Values from experiment

formula, source, spontaneous polarisation [μC/cm²]
Sr2Nb2O7 (298 K), measured, 9
"Pb0.95La0.05(Zr0.54Ti0.46)0.9875O3 (ceramic, tetragonal perovskite, PLZT 5/54/46)", measured, 65